Table 3. Forbidden gap of some solids
Material	E_g (eV)
Cu2Ga4Te7	1.04
CuGa3Se5	1.82